Laboratory data

Task: give the experimental result for RbMnCrF6 (Fd-3m, RbNiCrF6 type).
Answer: Curie-Weiss temperature -73.9 K

Task: give the experimental result for Pr (α, fit 120-300 K).
Answer: Curie-Weiss temperature 0 K

Task: give the experimental result for PbMn0.5Nb0.5O3 (perovskite).
Answer: Curie-Weiss temperature 65 K

Q: What Curie-Weiss temperature has been measured for MnS (α)?
A: -403 K.

Q: What Curie-Weiss temperature has been measured for Pr (α, polycrystal or average)?
A: 0 K.

Task: give the experimental result for PrRu4P12 (skutterudite, Curie-Weiss fit 150-300 K).
Answer: Curie-Weiss temperature -7 K

Q: What Curie-Weiss temperature has been measured for UPb3 (Pm-3m, AuCu3 type)?
A: -170 K.

Q: What Curie-Weiss temperature has been measured for ErMnO3 (hexagonal, Curie-Weiss fit above the Néel temperature TN1)?
A: -41.5 K.